formula & method & melting point [K] \\
\hline
TaC (given for TaC(0.85-1.0)) & experiment & 4270 \\
WC & experiment & 3100 \\
ScCl3 (rhombohedral) & experiment & 1240 \\
Cu (liquidus, electrolytic tough pitch copper) & experiment & 1360 \\
U0.025Zr0.975C0.958 (ceramic) & experiment & 3200 \\
TiF3 & experiment & 1480 \\
Pr2Mn3(NO3)12(H2O)24 (congruent, hydrate melting) & experiment & 354 \\
RbBF4 & experiment & 855 \\